Reported measurements

Ti4AlN3 (polycrystal, less than 1 vol% TiN) was studied experimentally, and its shear modulus equals 127 GPa.

Ni was studied experimentally, and its shear modulus equals 80 GPa.